Reported measurements

| compound | formation enthalpy [kJ/mol], lab-measured |
|---|---|
| InSb (F-43m, zincblende, 300 K) | -30.5 |
| BeCl2(NH3)6 (298.15 K) | -1247.7 |
| CsF (298 K) | -553 |
| CoCO3 (298 K) | -745.82 |